Reported measurements

formula, source, static permittivity
Ni(NH4)2(SO4)2(H2O)6 (along a), measured, 6.76
Tm2BaZnO5 (at 9.9 GHz), measured, 16.1
"Ba3ZnTa2O9 (ceramic, perovskite, microwave, sintered 1350 C, 2 h)", measured, 29.6
RbBr, measured, 4.51
"Sr0.75Ba0.25Nb2O6 (at 15 MHz, listed as constant stress, along c, 298 K)", measured, 3400
TiO2 (anatase), measured, 36
"PbMg0.1933Nb0.3867Ti0.42O3 (tetragonal perovskite, single-domain, constant stress, along a, 298 K)", measured, 8627
"Ni3B7O13I (along a, 260 K)", measured, 14
"BaMgF4 (eps33, listed in unclamped column, along c)", measured, 8.4
SrSO4 (at 75 cm wavelength (400 MHz)), measured, 11.3
"HfO2 (film, approximate, high-K gate dielectric)", measured, 25
"Ba0.5Sr0.5TiO3 (film, 100 nm film, rf sputtered, Pt electrodes)", measured, 375
"Ba3Zr0.1275Zn0.885Ni0.0725Ta1.915O9 (ceramic, at microwave frequencies)", measured, 30
"Na0.8Ca0.2Al1.2Si2.8O8 (ceramic, at microwave frequency)", measured, 6
"Al2O3 (ceramic, at 1 GHz, 96-99.5% alumina)", measured, 10
"SiO2 (quartz, along c, 293 K)", measured, 4.34
"InP (F-43m, zincblende, 300 K)", measured, 12.6
CdSe, measured, 9.3
"Al2O3 (ceramic, 99% alumina ceramic, density 3.83 g/cm3, 300 K)", measured, 9.4
Ba10Ta7.04Sn1.2O30 (at microwave frequency), measured, 16
"Gd2O3 (film, ALD film annealed in oxygen at 700 C)", measured, 15.4
"AlNbO4 (ceramic, at microwave frequency)", measured, 12
"NaNO2 (at 500 kHz, along a, 298 K)", measured, 7.4
PbSe, measured, 284